Ga1.08Bi1.8Fe0.12SbO7 (Fd-3m, pyrochlore) | experimental | band gap 2.25 eV
ZnSnO3 (1e+20 carriers per cm³) | experimental | band gap 3.5 eV
Sr8YGe2Bi7Se24 | experimental | band gap 0.22 eV
TiO2 (P42/mnm, rutile, bulk) | experimental | band gap 3.0 eV
InSb (zero-temperature gap Eg0) | experimental | band gap 0.23 eV
GaP (F-43m, zincblende, indirect, 298 K) | experimental | band gap 2.24 eV
CuI (F-43m, γ, zincblende, direct, 0 K) | experimental | band gap 3.12 eV
Mg2Sn (indirect, 0 K) | experimental | band gap 0.36 eV
CdSe (direct, 13 K) | experimental | band gap 1.82 eV
BaAl2O4 (approximate) | experimental | band gap 5.8 eV
ZnS (0 K) | experimental | band gap 3.9 eV
C (Fd-3m, film, diamond, CVD) | experimental | band gap 5.45 eV
Zn3P2 (tetragonal, direct) | experimental | band gap 1.5 eV
SrTiO3 (approximate, stoichiometric) | experimental | band gap 3.0 eV
SrTb2S4 (orthorhombic) | experimental | band gap 2.88 eV
GaN (extrapolated to 0 K, 0 K) | experimental | band gap 3.47 eV
AgInS2 (I-42d, chalcopyrite, low-temperature form, 298 K) | experimental | band gap 1.9 eV
ZnGeAs2 (I-42d, chalcopyrite, conduction minimum at Gamma) | experimental | band gap 1.15 eV
Cd0.9Zn0.1Te (approximate value) | experimental | band gap 1.6 eV
Te | experimental | band gap 0.33 eV
Pb0.99Ge0.01Te (from two-band analysis, 53 K) | experimental | band gap 0.21 eV
Ag2BaSnSe4 (orthorhombic) | experimental | band gap 1.42 eV
RbCl (Fm-3m, rocksalt, direct, Γ15(3/2)-Γ1 interband threshold, optical absorption, 80 K) | experimental | band gap 8.2 eV
Bi2S3 (orthorhombic) | experimental | band gap 1.2 eV
CuIn(Se0.05S0.95)2 (film) | experimental | band gap 1.47 eV
SiC (R3m, 15R, 4.2 K) | experimental | band gap 2.99 eV
PbI2 (2H, extrapolated from n = 2, 3 exciton lines, E perpendicular to c, exciton series limit, 4.5 K) | experimental | band gap 2.55 eV
ZnS (one of two polymorphs, 298 K) | experimental | band gap 3.87 eV
BeO (P63mc, wurtzite) | experimental | band gap 11.2 eV
AlAs (F-43m, sphalerite, indirect, 300 K) | experimental | band gap 2.16 eV
RuP4 (P-1, powder, h, triclinic, thermal gap, twice the resistivity activation energy, resistivity vs temperature, 400 to 550 K) | experimental | band gap 0.64 eV
SiC (cubic (beta), indirect, optical absorption, 300 K) | experimental | band gap 2.2 eV